Experimental results

| formula | formation enthalpy [kJ/mol], experimental |
|---|---|
| MoCl5 (NbCl5 type) | -530 |